Values from experiment

[lab-measured] TlSr1.3Nd0.7CaCu2O7: superconducting temperature = 81 K
[lab-measured] YBa2Cu3O7 (orthorhombic, zero-resistance end point, sol-gel derived): superconducting temperature = 92 K
[lab-measured] TlSr2CaCu2O7 (1212, oxygen content nominal): superconducting temperature = 55 K
[lab-measured] SrPt2 (Fd-3m, C15): superconducting temperature = 0.7 K
[lab-measured] Ru (hexagonal): superconducting temperature = 0.493 K
[lab-measured] TaB: superconducting temperature = 4 K
[lab-measured] Nb0.582N0.418 (Fm-3m, film, B1 (NaCl type), broad transition, width 1.8 K): superconducting temperature = 14 K
[lab-measured] TlBaLaCuO5 (P4/mmm, approximate maximum value): superconducting temperature = 40 K
[lab-measured] PbMo6S8 (powder, Chevrel phase, approximate, before grinding): superconducting temperature = 14 K
[lab-measured] Mo82Pt18 (Pm-3n, A15): superconducting temperature = 4.6 K
[lab-measured] Hg0.7Cr0.3Sr2CuO4.15 (1201, onset, as synthesised): superconducting temperature = 60 K
[lab-measured] Bi2Sr2Ca2Cu3O10 (Bi2223, underdoped, onset, oxygen content 10+delta): superconducting temperature = 100 K
[lab-measured] SN (polymeric (SN)n): superconducting temperature = 0.3 K
[lab-measured] La1.85Sr0.15CuO4 (ceramic, approximate value, sintered sample): superconducting temperature = 38 K
[lab-measured] B4Rh4Tm (oC108 (B4LuRh4 type)): superconducting temperature = 5.4 K
[lab-measured] Ba8Si46: superconducting temperature = 8.09 K